Measured properties

composition, source, density [g/cm³]
PoO2, experimental, 8.9
LuB6, experimental, 5.7
Na2Fe2(SO4)3 (theoretical (crystallographic) density), experimental, 3.1
Na2HPO4(H2O)12 (monoclinic), experimental, 1.5
"Cu0.706Zn0.294 (polycrystal, 70-30 brass by weight)", experimental, 8.5
Ca2MgAl2BSi4O15(OH) (magnesioaxinite), experimental, 3.2
"TiO2 (tetragonal, 4/mmm)", experimental, 4.3
"SiO2 (α-quartz, recommended mean value, 293 K)", experimental, 2.6
KCr(SO4)2(H2O)12, experimental, 1.8
AgCl (260 K), experimental, 5.6
"AcF3 (LaF3 type, X-ray density from lattice constants)", experimental, 7.9
"Cs2MoO4 (orthorhombic, 298 K)", experimental, 4.4
"PbSe (rock salt, 300 K)", experimental, 8.3
Co3C (Pnma), experimental, 8.4
Pb0.824Tl0.176 (296 K), experimental, 11
"Cu2EuGeSe4 (orthorhombic, calculated from X-ray cell)", experimental, 5.9
"Ti2B5 (hexagonal, theoretical density)", experimental, 4.6
DyCl3(H2O)6, experimental, 2.6
CaFeSi2O6 (hedenbergite), experimental, 3.6
UCu5 (face-centered cubic), experimental, 11
"CaCd0.5Re0.5O3 (perovskite, from unit-cell volume)", experimental, 6.1
"FePO4(H2O)2 (Pbca, strengite, calculated from lattice constants)", experimental, 2.8
"MgS (Fm-3m, NaCl type)", experimental, 2.7
Np (orthorhombic), experimental, 20
SrF2 (80 K), experimental, 4.3
Mg0.982Al0.018 (composition converted from weight percent), experimental, 1.8
Rb (cubic), experimental, 1.5
"CaSO4(H2O)2 (C2/c, gypsum)", experimental, 2.3
"Rb2Mg(MoO4)2(H2O)2 (P21/c, powder)", experimental, 3.4
Ca3Mn(CO3)(SO4)(OH)6(H2O)12 (jouravskite), experimental, 1.9
"HFeO2 (goethite, specific gravity of mineral)", experimental, 4.4
"B2O3 (amorphous, 293 K)", experimental, 1.8